According to lab measurements, PrClH2 (R-3m) has a unit cell of a = 3.915 Å, c = 29.65 Å.
In the laboratory, Zr (Im-3m, β (A2, bcc), form stable above about 840 C) shows a unit cell of a = 3.61 Å.
According to lab measurements, Ni2TiAl (Fm-3m, Cu2MnAl type) has a unit cell of a = 5.872 Å.
According to lab measurements, Se (α, monoclinic) has a unit cell of a = 11.61 Å, b = 9.07 Å, c = 9.05 Å.
In the laboratory, AuYb (Pm-3m, CsCl type, 298 K) shows a unit cell of a = 3.563 Å.
In the laboratory, (NPF2)3 (orthorhombic) shows a unit cell of c = 8.7 Å.
In the laboratory, Ru2Si (δ-Ni2Si type) shows a unit cell of a = 5.279 Å, b = 4.005 Å, c = 7.418 Å.
In the laboratory, MgO (powder, calcined from magnesium nitrate at 700 C, 90 nm crystallites) shows a unit cell of a = 4.211 Å.